Laboratory data

Q: What unit cell has been measured for PdSi (B31)?
A: a = 6.12 Å, b = 5.59 Å, c = 3.37 Å.

Task: give the experimental result for PbO (β (yellow, massicot)).
Answer: unit cell a = 5.876 Å

Q: What unit cell has been measured for K2Mn(SO4)2(H2O)4 (leonite type)?
A: a = 11.986 Å.

Q: What unit cell has been measured for Ca5Ag3 (D8 type, tetragonal)?
A: a = 8.039 Å, c = 15.011 Å.

Task: give the experimental result for CrN.
Answer: unit cell a = 4.148 Å

Q: What unit cell has been measured for SiO2 (high-quartz, 873 K)?
A: a = 5.01 Å, c = 5.47 Å.

Task: give the experimental result for Sr(Cu0.5W0.5)O3 (perovskite type, tetragonal).
Answer: unit cell a = 7.66 Å, c = 8.4 Å

Q: What unit cell has been measured for Cu3SbS4 (F-43m)?
A: a = 10.75 Å.

Q: What unit cell has been measured for TaN (powder, ε, hexagonal)?
A: a = 5.185 Å, c = 2.908 Å.

Q: What unit cell has been measured for MgZn2 (P63/mmc, C14, 298 K)?
A: a = 5.221 Å, c = 8.566 Å.

Task: give the experimental result for Sr8Al6Ga10Si30 (Pm-3n, powder, type I clathrate, 298 K).
Answer: unit cell a = 10.481 Å

Q: What unit cell has been measured for Ba5(OsO5)3Cl (P63cm, apatite)?
A: a = 10.928 Å, c = 7.824 Å.